Values from experiment

- Be3Al2Si6O18 (at 589 nm, beryl, along c): refractive index (experimental) 1.577
- LiNbO3 (film, at 632.8 nm, epitaxial on LiTaO3, grown by melting, in the basal plane): refractive index (experimental) 2.288
- SiO2 (amorphous, at 435.8 nm, fused rock crystal): refractive index (experimental) 1.4668
- Ca6MnBe4(SiO4)2(Si2O7)2(OH)2 (Pnma, at 589 nm, harstigite, greatest principal value): refractive index (experimental) 1.683
- ZnK2(CN)4 (at 589 nm, 298 K): refractive index (experimental) 1.4115
- As2Se3 (amorphous, at 10000 nm, 298 K): refractive index (experimental) 2.7775
- NH4F (solid, long-wavelength limit, n infinity): refractive index (experimental) 1.312
- KCr(SO4)2(H2O)12 (at 589 nm, alum, relative to air, 279 to 290 K): refractive index (experimental) 1.4814
- SrCO3 (Pnma, at 589 nm, strontianite, middle principal value): refractive index (experimental) 1.664
- ThSiO4 (P21/c, at 589 nm, huttonite, middle principal value): refractive index (experimental) 1.9
- Na2Ca2Si3O9 (at 589 nm, in the basal plane): refractive index (experimental) 1.596
- ZnS (at 589 nm, hexagonal, along c): refractive index (experimental) 2.378
- SrWO4 (I41/a, at 808 nm, scheelite, in the basal plane): refractive index (experimental) 1.8765
- CaHPO4 (at 589 nm, monetite, single listed index): refractive index (experimental) 1.614
- Pb4Cu(SO4)(OH)8 (P21/c, at 589 nm, elyite, middle principal value): refractive index (experimental) 1.993
- NaCl (Fm-3m, at 10000 nm, rock salt, read from a plotted curve): refractive index (experimental) 1.493